Experimental results

## Co (Fm-3m, β (fcc), 690 K)
Measured results
unit cell: a = 3.56 Å

## GaN
Measured results
unit cell: c = 5.181 Å

## Cr (Im-3m, bcc, 300 K)
Measured results
unit cell: a = 2.89 Å

## Mg3Tb (Fm-3m, BiF3 type)
Measured results
unit cell: a = 7.296 Å

## NbN (P63/mmc, ε, hexagonal)
Measured results
unit cell: a = 2.952 Å, c = 11.25 Å

## PbS (Fm-3m, rock salt, 298 K)
Measured results
unit cell: a = 5.93 Å

## Cr2As (P4/nmm, Cu2Sb type)
Measured results
unit cell: a = 3.62 Å, c = 6.346 Å

## Al2Mn3(SiO4)3 (cubic)
Measured results
unit cell: a = 11.57 Å

## LuFeZn9O12 (R-3m, (1,9)-type)
Measured results
unit cell: a = 3.297 Å, c = 87.84 Å

## NaGdGeO4 (olivine-like)
Measured results
unit cell: a = 11.539 Å, b = 6.535 Å, c = 5.296 Å

## LuFeB4 (YCrB4 type, 298 K)
Measured results
unit cell: a = 5.832 Å

## Cu(NH3)4PtCl4 (P4/mnc, Millon's salt)
Measured results
unit cell: a = 9.036 Å, c = 6.441 Å

## HCN (I4mm, tetragonal, 193 K)
Measured results
unit cell: c = 4.34 Å

## (Sr3Sc2O5)Fe2As2 (I4/mmm)
Measured results
unit cell: a = 4.068 Å, c = 26.847 Å

## CuI (β, high-temperature phase)
Measured results
unit cell: a = 4.31 Å

## RhTiSb (F-43m, MgAgAs type)
Measured results
unit cell: a = 6.088 Å

## UAl0.2Ni4.8 (F-43m, UNi5 type (AuBe5 type), cubic)
Measured results
unit cell: a = 6.787 Å

## NiS (α, hR6)
Measured results
unit cell: a = 9.61 Å

## Ti2NiH0.5 (Fd-3m, Ti2Ni type, 298 K)
Measured results
unit cell: a = 11.5 Å

## SrFe12O19
Measured results
unit cell: a = 5.885 Å

## Au0.248Cu0.752 (fcc, disordered, 300 K)
Measured results
unit cell: a = 3.752 Å

## Na3MgCl(CO3)2 (Fd-3, northupite)
Measured results
unit cell: a = 14.02 Å

## TiN1.16 (Fm-3m, NaCl type, 53.7 at.% N, N-rich TiN phase)
Measured results
unit cell: a = 4.221 Å

## Co2MnSn (Fm-3m, L2_1 (Heusler))
Measured results
unit cell: a = 5.989 Å

## Ga7Pu2 (tetragonal)
Measured results
unit cell: a = 4.257 Å, c = 9.695 Å

## CoSb2 (C18)
Measured results
unit cell: a = 5.6 Å, b = 6.38 Å, c = 3.37 Å

## PrCl3(H2O)7 (triclinic reduced Niggli cell, Z=2, 298 K)
Measured results
unit cell: a = 8.232 Å, b = 9.164 Å, c = 7.984 Å

## Co2ZrSn (298 K)
Measured results
unit cell: a = 6.249 Å

## YBa2Cu3O6
Measured results
unit cell: a = 3.854 Å, c = 11.82 Å

## VSe (P63/mmc, NiAs type (B8))
Measured results
unit cell: a = 3.59 Å, c = 5.99 Å

## Cu2GeSe3 (monoclinic)
Measured results
unit cell: b = 7.829 Å

## Fe2O3 (maghemite (γ))
Measured results
unit cell: a = 8.335 Å